Reported measurements

composition & method & linear thermal expansion coefficient [10⁻⁶/K] \\
\hline
KBr (12 K) & experiment & 0.36 \\
Sr (Fm-3m, FCC, 298 K) & experiment & 22.5 \\
TiC (300 K) & experiment & 7.3 \\
C (polycrystal, diamond) & experiment & 1.02 \\
Be3Al2Si6O18 (beryl (emerald), along c, 273 to 358 K) & experiment & -1.35 \\
KMg3AlSi3O10(OH)2 (phlogopite, along perpendicular to (001)) & experiment & 14.9 \\
Ni0.645Pd0.355 (well-annealed alloy, 50 wt% Ni, 750 K) & experiment & 17.4 \\
Si (cubic) & experiment & 2.62 \\
YBa2Cu3O7 & experiment & 12.9 \\
Fe (polycrystal, 273 to 293 K) & experiment & 11.6 \\
Si3N4 (ceramic, typical engineering ceramic, 293 to 673 K) & experiment & 3.2 \\
Y (along c, 293 K) & experiment & 19.3 \\
Er (along c, 400 K) & experiment & 17.1 \\
Cs0.89Fe3.9Si3.08Al0.02O10(OH)2 (Cs-tetra-ferri-annite, along b, 296 to 708 K) & experiment & -0.8 \\
Al (150 K) & experiment & 17 \\
Nd0.8Sr0.2CoO3 (Pnma, ceramic, orthorhombic GdFeO3-type perovskite, average on heating in air, oxygen content 3-delta) & experiment & 19.7 \\
Mg (along a, 293 to 313 K) & experiment & 27.1 \\
U & experiment & 15 \\
Pa (303 to 973 K) & experiment & 9.9 \\
InAs & experiment & 4.68 \\
MgO (ceramic, not stated whether mean up to T, 1773 K) & experiment & 16 \\
Al2O3 (ceramic, corundum, sintered, 273 to 1273 K) & experiment & 8.15 \\
ZnS (400 K) & experiment & 7.4 \\
Mo (nominal average) & experiment & 4.9 \\
(Fe0.91Mn0.09)3C (polycrystal, cementite, mean from 293 K to Curie temperature, along a, 293 K) & experiment & 7 \\
SiO2 (amorphous, sintered fused silica ceramic, slightly porous, 298 to 1073 K) & experiment & 0.54 \\
RbCl (Fm-3m, rocksalt, 293 K) & experiment & 35.5 \\
HfO2 (297 to 811 K) & experiment & 6.19 \\
Ir (Fm-3m, fcc, 298 to 1773 K) & experiment & 8.62 \\
Ta (600 K) & experiment & 6.9 \\
KZr2P3O12 (298 to 1273 K) & experiment & -0.4 \\
B (boron fibre, density 2.4 g/cm3, 296 K) & experiment & 5 \\